Experimental results

Researchers measured InN (film, 3e+16 carriers per cm³, n-type, reactively sputtered, 150 K) and found that its electron mobility is 5000 cm²/(V s).
Researchers measured ZnO (1e+14 carriers per cm³, approximate, weakly n-type, Li-containing substrate) and found that its electron mobility is 150 cm²/(V s).
Researchers measured In2O3 (film, 4e+20 carriers per cm³, Sn-doped, ALD at 275 C) and found that its electron mobility is 50 cm²/(V s).
When AlN (film, Si-doped, 3e17 cm-3 Si, on bulk AlN substrate) is measured, the electron mobility is 426 cm²/(V s).
When LiNbO3 (reduced, oxygen-deficient, small-polaron hopping, carrier density from thermopower, drift, 500 K) is measured, the electron mobility is 5e-05 cm²/(V s).
When InP (semi-insulating, Fe and Zn co-doped, LEC-grown, Hall, 298 K) is measured, the electron mobility is 2600 cm²/(V s).
Researchers measured SiC (P63mc, 4H, undoped, 298 K) and found that its electron mobility is 1000 cm²/(V s).
When NbO2 (low-temperature phase (distorted rutile), along c, Hall, 435 K) is measured, the electron mobility is 0.58 cm²/(V s).
Researchers measured C (diamond, Hall, 500 K) and found that its electron mobility is 270 cm²/(V s).
When Cd0.9Zn0.1Te (drift) is measured, the electron mobility is 918 cm²/(V s).
When Ba8Ga15Si31 (5.6e+20 carriers per cm³, 298 K) is measured, the electron mobility is 10.4 cm²/(V s).
Researchers measured ZnO (film, 1.1e+20 carriers per cm³, magnetron sputtered, substrate perpendicular to target) and found that its electron mobility is 120 cm²/(V s).
When InBi (tetragonal, 300 K) is measured, the electron mobility is 30 cm²/(V s).
Researchers measured GaSb (impurity-free, nondegenerate, Hall, 300 K) and found that its electron mobility is 4000 cm²/(V s).
When PbCu0.01Se (polycrystal, 2.3e+19 carriers per cm³, face-centred cubic, n-type, Hall, 300 K) is measured, the electron mobility is 716 cm²/(V s).
Researchers measured MgGa2O4 (Fd-3m, 2e+18 carriers per cm³, spinel, n-type, melt-grown, maximum value, Hall, 298 K) and found that its electron mobility is 7 cm²/(V s).
Researchers measured InP (highest value obtained, drift, 300 K) and found that its electron mobility is 5900 cm²/(V s).
When Mg3Sb2 (298 K) is measured, the electron mobility is 20 cm²/(V s).
Researchers measured ZnO (earlier hydrothermal sample, approximate, Hall, 400 K) and found that its electron mobility is 100 cm²/(V s).
Researchers measured ZnO (film, 3.2e+17 carriers per cm³, n-type, c-axis-oriented epitaxial film on sapphire, in the basal plane, Hall, 300 K) and found that its electron mobility is 8.71 cm²/(V s).
Researchers measured HgSe (n-type, 95 K) and found that its electron mobility is 55000 cm²/(V s).
Researchers measured InSb (resistivity 0.005 ohm cm, 300 K) and found that its electron mobility is 60000 cm²/(V s).
Researchers measured GaAs (lower conduction valley, n-type) and found that its electron mobility is 8000 cm²/(V s).
When InP (2.3e+07 carriers per cm³, Fe-doped, semi-insulating, resistivity 7.6e7 ohm cm) is measured, the electron mobility is 2900 cm²/(V s).